| formula | bond length [Å], experimental |
|---|---|
| K2Pt(CN)4Br0.3(H2O)2.3 (Pt-Pt spacing along the chain, for Pt-Pt) | 2.89 |
| K1.74Pt(CN)4(H2O)1.8 (Pt-Pt spacing along chain, for Pt-Pt) | 2.96 |
| Ar (cF4, for Ar-Ar, 4.2 K) | 3.756 |
| Sr (for Sr-Sr) | 4.303 |
| BaB2O4 (exocyclic bond, approximate, for B-O) | 1.32 |
| TaS3 (P21/m, monoclinic, Ta II-S(4), triangular base, for Ta-S) | 2.461 |
| I2 (orthorhombic, for I-I, 293 K) | 2.71 |
| Po (R-3m, β-Po, for Po-Po) | 3.37 |
| Ba3BiO3Cl3 (Pnma, for Bi-O) | 2.02 |
| MgS (Fm-3m, NaCl type, mean M-X distance, for Mg-S) | 2.601 |
| Nb2Se9 (P-1, triclinic, short distance of alternating Nb chain, for Nb-Nb) | 2.89 |
| Cu2O (Pn-3m, cuprite, for Cu-O) | 1.85 |
| Rb2MnCl6 (Fm-3m, K2PtCl6 type, for Rb-Cl) | 3.483 |
| K2Te (Fm-3m, antifluorite, for K-Te) | 3.53 |
| LiN2H3BH3 (P21/c, α, for B-N, 298 K) | 1.539 |
| Nb6Cl15 (terminal Cl linking clusters, for Nb-Cl) | 2.58 |
| SiO2 (β-quartz, average Si-O distance, for Si-O) | 1.59 |
| V8O15 (P-1, Magnéli phase, triclinic, V3-V5 sites, in chain, metallic phase, for V-V, 298 K) | 2.95 |
| SiC (P63mc, 6H, for Si-C) | 1.89 |
| Mn2O7 (bridging Mn-O bonds, for Mn-O) | 1.77 |
| KIrBr5NO(H2O) (Pnma, for Ir-N) | 1.71 |
| KAgCO3 (Ibca, for Ag-O) | 2.42 |
| PuS (Fm-3m, NaCl type (B1), for Pu-S) | 2.772 |
| (NH4)2CrO4 (Pm, shorter of two distances, for Cr-O) | 1.6 |
| NaZn(OH)3 (P42/mbc, tetragonal, shortest Na-O distance, for Na-O) | 2.27 |
| CsBi0.6La0.4Nb2O7 (Pmc21, powder, shortest distance, mixed Bi/La site, for Bi-O, 298 K) | 2.307 |
| Y3Al5O12 (Ia-3d, garnet, shorter of two Y-O distances, for Y-O) | 2.303 |
| LaFeO3 (perovskite, average over octahedron, for Fe-O) | 2.006 |
| Co (hexagonal, to closest atom out of basal plane, for Co-Co) | 2.49 |
| Tb (close-packed hexagonal, for Tb-Tb, 298 K) | 3.53 |
| K2Sr(Pt(CN)4)2(H2O)2 (Pt-Pt spacing along chain, for Pt-Pt) | 3.21 |
| NH4VO3 (mean metal-ligand distance, 4-coordinate, for V-O) | 1.73 |